Reported measurements

[measured] Al2O3 (at 5000 nm): refractive index = 1.6266
[measured] NaCl (at 2500 nm): refractive index = 1.5
[measured] Mg2Al2SiO5(OH)4 (at 589 nm, amesite, least principal value): refractive index = 1.597
[measured] TiO2 (film, evaporated from Ti3O5 at 0.60 nm/s, 300 C substrate): refractive index = 2.23
[measured] SrS (at 589 nm, 298 K): refractive index = 2.107
[measured] Ag (at 400 nm, 298 K): refractive index = 0.05397
[measured] HgO (Pnma, at 671 nm, montroydite, middle principal value): refractive index = 2.5
[measured] Cu2Mg2(CO3)(OH)6(H2O)2 (C2/c, at 589 nm, callaghanite, least principal value): refractive index = 1.559
[measured] NaNO2 (at 643.8 nm, along b): refractive index = 1.4105
[measured] GaP (at 589 nm): refractive index = 3.361
[measured] Mg3(PO4)2(H2O)8 (P21/c, at 589 nm, bobierrite, greatest principal value): refractive index = 1.543
[measured] Si2O3 (film, at 550 nm): refractive index = 1.55
[measured] PbSe (at 124 nm): refractive index = 0.68
[measured] SiO2 (at 1541.4 nm, quartz, relative to air, in the basal plane, 291 K): refractive index = 1.5278
[measured] K0.039Na0.745Ca0.216Al1.216Si2.784O8 (at 589 nm, plagioclase, heat-treated, after heat treatment, middle principal value): refractive index = 1.544
[measured] CaMg0.91Fe0.09Si2O6 (C2/c, at 589 nm, diopside, minor Al2O3, Fe2O3 and excess MgSiO3/FeSiO3 neglected in composition; averaged over similar samples, least principal value): refractive index = 1.671